Experiments find that Cu2S (γ) has a heat of fusion of 10.878 kJ/mol.

Experiments find that Na has a heat of fusion of 2.597 kJ/mol.

Experiments find that H2O (ice) has a heat of fusion of 6.013 kJ/mol.

Experiments find that Sn has a heat of fusion of 7.19 kJ/mol.